Laboratory data

By experiment, one obtains for K2PdCl4 (at 589 nm, along c) a refractive index of 1.537.
By experiment, one obtains for Ca7(SiO4)2(PO4)2 (at 589 nm, nagelschmidtite, α, natural, near ideal composition, along c) a refractive index of 1.698.
Measurements on InSb (optical region) yield a refractive index of 3.96.
By experiment, one obtains for NaPO3 (at 589 nm, α, least principal value) a refractive index of 1.474.
By experiment, one obtains for KAlSi3O8 (at 589 nm, adularia, natural, 90.5 mol% Or, 8.3% Ab, greatest principal value) a refractive index of 1.5245.
By experiment, one obtains for Be2SiO4 (R-3, at 589 nm, phenakite, greatest principal value) a refractive index of 1.67.
By experiment, one obtains for Y2O3 (film, at 550 nm, listed at 523 K, probably substrate temperature) a refractive index of 1.87.
Measurements on MnWO4 (at 589 nm, huebnerite, middle principal value) yield a refractive index of 2.22.
Measurements on MgSiO3 (at 589 nm, enstatite, middle principal value) yield a refractive index of 1.65.
Measurements on SiO2 (amorphous, film, PECVD at 325 C) yield a refractive index of 1.5.
Measurements on ZnS (at 2000 nm) yield a refractive index of 2.25.
Measurements on Ba6Ti2Nb8O30 (at 435.8 nm, tetragonal tungsten bronze, along c) yield a refractive index of 2.396.
Measurements on Pb5(CrO4)2(PO4)2(H2O) (P21/m, at 589 nm, embreyite, middle principal value) yield a refractive index of 2.36.
By experiment, one obtains for GaAs a refractive index of 3.35.
Measurements on P (at 657 nm, white) yield a refractive index of 2.093.
By experiment, one obtains for CaWO4 (I41/a, at 667 nm, scheelite, along c) a refractive index of 1.9263.